Experimental results

formula & method & melting point [°C] \\
\hline
Rh (Fm-3m, fcc) & experiment & 1963 \\
HgSe (F-43m, zincblende) & experiment & 798 \\
Zn(NO3)2(H2O)6 (melts in its water of crystallisation) & experiment & 36.4 \\
Li2B4O7 (I41cd) & experiment & 917 \\
H2O (ice I) & experiment & 0 \\
Ta4.5Si (congruent) & experiment & 2510 \\
LiBO2 & experiment & 844 \\
I & experiment & 110 \\
Al2O3 (α) & experiment & 2050 \\
SO3 (α) & experiment & 62 \\
Rb3Ti2Br9 & experiment & 647 \\
Sb2S3 & experiment & 548 \\
YbTl3 (Pm-3m, AuCu3 type) & experiment & 585 \\
GaSb (F-43m, zinc blende) & experiment & 702 \\
GeO2 (tetragonal) & experiment & 1086 \\
MgAl2O4 (cubic) & experiment & 2130 \\
VN (with marked dissociation) & experiment & 2050 \\
AgCl & experiment & 457 \\
Sn (commercial metal) & experiment & 228 \\
BiF3 & experiment & 726.8 \\
Ni & experiment & 1455 \\
CaCl2(H2O)6 (semi-congruent (incongruent, to lower hydrate)) & experiment & 28 \\
Ti & experiment & 1649 \\
Cs3CdCl5 (congruent) & experiment & 456 \\